compound, source, longitudinal speed of sound [m/s]
"TiSe2 (P-3m1, trigonal, along c)", lab-measured, 2740
"CaMgSi2O6 (C2/c, diopside, isotropic average, natural mineral)", lab-measured, 7800
Pt (along [100]), lab-measured, 4025
Ni (293 K), lab-measured, 5700
"H2O (polycrystal, ice, natural Antarctic ice sheet, upper refracting layer, field measurement, 244.75 K)", lab-measured, 3855
"Fe3C (Pnma, cementite, orthorhombic, 300 K)", lab-measured, 5890
"AlN (P63mc, film, wurtzite, approximate)", lab-measured, 11000
"Ti (P63/mmc, polycrystal, hcp)", lab-measured, 6021